Values from experiment

InSb (self-diffusion, for In) by measurement -> diffusion prefactor D0 1.8e+13 cm²/s
Si (for In, 1453 to 1662 K) by measurement -> diffusion prefactor D0 0.79 cm²/s
W2C (for C, 1773 to 2123 K) by measurement -> diffusion prefactor D0 2 cm²/s
Fe (Fm-3m, polycrystal, γ, for Ni) by measurement -> diffusion prefactor D0 0.77 cm²/s
Ni (dilute solution, for Co, 1123 to 1533 K) by measurement -> diffusion prefactor D0 1 cm²/s
Fe (α, bcc, for C) by measurement -> diffusion prefactor D0 0.004 cm²/s
Nb (D/Nb = 0.048, for D) by measurement -> diffusion prefactor D0 0.00052 cm²/s
Si (for Ge, 1149 to 1661 K) by measurement -> diffusion prefactor D0 103000 cm²/s
Fe0.85S (polycrystal, for Fe, 623 to 973 K) by measurement -> diffusion prefactor D0 0.032 cm²/s
Si (for As) by measurement -> diffusion prefactor D0 21 cm²/s
Fe (Im-3m, α, bcc, interstitial diffusion, for H) by measurement -> diffusion prefactor D0 0.001 cm²/s
Fe (Fm-3m, γ, fcc, self-diffusion, for Fe) by measurement -> diffusion prefactor D0 0.4 cm²/s